| Crystal | $E_g$ (eV) |
|---|---|
| Bi2W2O9 | 3.0 |
| YVO4 | 3.7 |